Laboratory data

Na2TiO3 (298 K) by measurement -> formation enthalpy -1576.1 kJ/mol
BaBr2(H2O)2 (monoclinic) by measurement -> formation enthalpy -1356 kJ/mol
CaSi2 (R-3m, C12, 298 K) by measurement -> formation enthalpy -151 kJ/mol
YCl3 (monoclinic, 298 K) by measurement -> formation enthalpy -1000 kJ/mol
LaH2 (298 K) by measurement -> formation enthalpy -189.12 kJ/mol
Ga2S3 (298 K) by measurement -> formation enthalpy -516.3 kJ/mol
Re2O7 (orthorhombic, 298 K) by measurement -> formation enthalpy -1263 kJ/mol
PdBr2 (monoclinic) by measurement -> formation enthalpy -107 kJ/mol
Ta2O5 (orthorhombic, 298 K) by measurement -> formation enthalpy -2046.4 kJ/mol
Dy14W4O33 (298 K) by measurement -> formation enthalpy -16945 kJ/mol
ZnSe (298 K) by measurement -> formation enthalpy -159.1 kJ/mol
BaSO4 (powder, precipitated, second crystalline form, 298 K) by measurement -> formation enthalpy -1466.5 kJ/mol
NiTe (hexagonal, 298 K) by measurement -> formation enthalpy -35.6 kJ/mol
Ba(NO2)2(H2O) (P6122, 298 K) by measurement -> formation enthalpy -1065 kJ/mol
ZrB2 (hexagonal, 298 K) by measurement -> formation enthalpy -326.6 kJ/mol
KF (standard enthalpy) by measurement -> formation enthalpy -563 kJ/mol